Values from experiment

Researchers measured AuCd (B19) and found that its unit cell is a = 4.767 Å, b = 3.164 Å, c = 4.855 Å.
Researchers measured DyRh4B4 (I4/mmm, body-centred tetragonal, high-pressure synthesised) and found that its unit cell is a = 7.453 Å, c = 14.95 Å.
Researchers measured Ca2(BN2)Cl (orthorhombic) and found that its unit cell is c = 8.965 Å.
Researchers measured Fe3C (θ, orthorhombic) and found that its unit cell is a = 5.092 Å, b = 6.741 Å, c = 4.527 Å.